{"formula": "FeNbO4 (monoclinic, Fe3+, against metallic iron, for Fe, 298 K)", "source": "measured", "isomer shift [mm/s]": 0.343}